Laboratory data

## Pb3AlF9(H2O) (at 589 nm, aravaipaite, middle principal value)
Lab-measured results
refractive index: 1.69

## Si3N4 (amorphous, film, LPCVD, Si/N 0.75, contains 4-8% H)
Lab-measured results
refractive index: 2.01

## CaTiO3 (at 589 nm, perovskite, middle principal value)
Lab-measured results
refractive index: 2.38

## BaB2O4 (at 1064 nm, β, in the basal plane, 293 K)
Lab-measured results
refractive index: 1.66

## K2MnF5 (at 656 nm, middle principal value)
Lab-measured results
refractive index: 1.434

## (ZrO2)0.905(Y2O3)0.095 (at 500 nm, yttria-stabilised zirconia, about 9.5 mol% yttria)
Lab-measured results
refractive index: 2.1585

## GaAs (at 10000 nm)
Lab-measured results
refractive index: 3.278

## Se (at 488 nm, in the basal plane)
Lab-measured results
refractive index: 2.98

## LiBaF3 (at 589 nm)
Lab-measured results
refractive index: 1.5

## Sb (at 589 nm)
Lab-measured results
refractive index: 2.398

## RbBr (wavelength 1-8 um)
Lab-measured results
refractive index: 1.53

## ZnS (approximate, infrared)
Lab-measured results
refractive index: 2.25

## Be3Al2Si6O18 (P6/mcc, at 589 nm, beryl (emerald), in the basal plane)
Lab-measured results
refractive index: 1.583

## KHSO4 (Pbca, at 589 nm, mercallite, middle principal value)
Lab-measured results
refractive index: 1.46

## Si (at 436 nm)
Lab-measured results
refractive index: 4.79

## (NH4)3IrCl6(H2O) (at 589 nm, middle principal value)
Lab-measured results
refractive index: 1.714